Experimental results

## Na2In2GeSe6 (monoclinic)
Measured results
band gap: 2.47 eV

## TaON (approximate)
Measured results
band gap: 2.4 eV

## GaP (0 K)
Measured results
band gap: 2.33 eV

## As4S4 (α-realgar)
Measured results
band gap: 2.4 eV

## Te (trigonal, approximate)
Measured results
band gap: 0.35 eV

## CsCdDySe3 ((010) face)
Measured results
band gap: 2.57 eV

## V2O5
Measured results
band gap: 2.4 eV

## K0.7Pb2.8Bi11.1Se20
Measured results
band gap: 0.55 eV

## SnSe2 (P-3m1, CdI2 type, indirect, forbidden transitions, phonon energy ignored, optical absorption edge, 77 K)
Measured results
band gap: 1.03 eV

## AgInS2 (I-42d, chalcopyrite, direct, photoconductivity, 300 K)
Measured results
band gap: 1.91 eV

## Si (weakly doped float-zone material, 300 K)
Measured results
band gap: 1.12 eV

## CuIn0.76Ga0.24Se2 (film)
Measured results
band gap: 1.16 eV

## GaAs (linearly extrapolated to 0 K from high-temperature intrinsic carrier concentration, Hall effect and conductivity, 0 K)
Measured results
band gap: 1.53 eV

## HfSe2 (film, MBE-grown few-layer film, slightly n-type, approximate)
Measured results
band gap: 1.1 eV

## Mg2Sn (indirect, 300 K)
Measured results
band gap: 0.22 eV

## AgTlSe2
Measured results
band gap: 0.7 eV

## NaSb (P21/c)
Measured results
band gap: 0.82 eV

## PbGa2S4 (orthorhombic)
Measured results
band gap: 2.67 eV

## KF
Measured results
band gap: 10.9 eV

## ZnSe (F-43m, sphalerite)
Measured results
band gap: 2.8 eV

## Si (probably optical gap)
Measured results
band gap: 1.1 eV

## AlP (300 K)
Measured results
band gap: 2.45 eV

## NaCl (approximate, from Wannier-Mott exciton series limit)
Measured results
band gap: 8.8 eV

## Si (from slope of log resistance vs 1/T, intrinsic region, intrinsic resistivity vs temperature)
Measured results
band gap: 1.12 eV